Measured properties

composition	unit cell (lab-measured)
Tl4S3 (α, synthetic, monoclinic setting with gamma 103.99 deg)	a = 7.97 Å, b = 7.76 Å, c = 13.03 Å
Fe3Sn (hP8)	a = 5.46 Å
PtAs2 (Pa-3, pyrite, 298 K)	a = 5.968 Å
TmH2 (Fm-3m, fluorite, 298 K)	a = 5.091 Å
Na2ZrSi6O15(H2O)3 (elpidite, synthetic)	a = 7.297 Å, b = 14.302 Å, c = 7.032 Å
(NH4)2Co(H2O)2(B6O7(OH)6)2(H2O)2 (triclinic cell)	a = 11.053 Å, b = 7.867 Å, c = 7.535 Å
BN (cubic, 300 K)	a = 3.616 Å
Pb2P2S6 (monoclinic, alternative cell setting, a and c interchanged)	a = 9.402 Å, b = 7.466 Å, c = 6.612 Å